Values from experiment

compound & method & transition pressure [GPa] \\
\hline
FeSe0.57Te0.43 (onset of structural transition) & experiment & 3 \\
Li (fcc, to cubic cI16 via transient hR1) & experiment & 39 \\
Ge (beta-tin, to metastable ST12 structure, on slow pressure decrease) & experiment & 7.6 \\
GaAs (SC16, to Cmcm, first appearance on compression, 673 K) & experiment & 18 \\
Al (Fm-3m, ccp (cF4, Cu type), to hcp (hP2, Mg type), 298 K) & experiment & 217 \\
BeSe (to NiAs structure, approximate) & experiment & 56 \\
Si (P63/mmc, hexagonal close packed (Si-VII), to face-centred cubic (Si-X)) & experiment & 79 \\
NaClO3 (between phases I and II, 293 K) & experiment & 1.6 \\
As (black arsenic, to grey arsenic, onset; complete above 5.37 GPa) & experiment & 3.5 \\
GaP (F-43m, zincblende, to GaP-II, reported as beta-tin structure) & experiment & 22 \\
AlAs (F-43m, zincblende, to NiAs structure; equilibrium value, midpoint of large hysteresis (±5 GPa)) & experiment & 7 \\
H2O (ice VI, to ice VII, 320 K) & experiment & 2 \\